Measured properties

MgO ((100) face, low coverage, vacuum-cleaved, for CO) | experimental | heat of adsorption 0.14 eV
Ni ((100) face, per H atom, atomic chemisorption energy, fourfold centre site, for H) | experimental | heat of adsorption 2.7 eV
Au ((111) face, fcc, for C6H6) | experimental | heat of adsorption 0.76 eV
Pd ((111) face, metal-H bond energy, per H atom relative to free atom, for H) | experimental | heat of adsorption 2.7 eV